Experimental results

As measured, AuCd (β, liquidus maximum) is found to have a melting point of 627 °C. PtSn was studied experimentally, and its melting point equals 1280 °C. FeCl3 (approximate, with sublimation and some decomposition) was studied experimentally, and its melting point equals 300 °C. Mn2TiO4 was studied experimentally, and its melting point equals 1450 °C. As measured, SeO2 (tetragonal) is found to have a melting point of 340 °C. Ba(OH)2(H2O)8 was studied experimentally, and its melting point equals 78 °C. As measured, La2S3 (I-43d, γ, Th3P4-defect structure) is found to have a melting point of 2080 °C. As measured, KClO4 is found to have a melting point of 590 °C. As measured, Sc12Ta2O23 is found to have a melting point of 2420 °C. As measured, F2 (solid) is found to have a melting point of -220 °C. As measured, KAlSiO4 (kaliophilite, orthorhombic) is found to have a melting point of 1800 °C. As measured, Sm(NO3)3(H2O)6 is found to have a melting point of 78 °C.